{"formula": "Ca10(PO4)6F2 (fluorapatite)", "source": "experimental", "melting point [°C]": 1620}
{"formula": "Mg2Hg (congruent)", "source": "experimental", "melting point [°C]": 570}